Laboratory data

Task: give the experimental result for AgInSe2.
Answer: melting point 780 °C

Task: give the experimental result for RbBr (face-centred cubic).
Answer: melting point 693 °C

Q: What melting point has been measured for NaPO3?
A: 628 °C.

Q: What melting point has been measured for Zn (on freezing)?
A: 419 °C.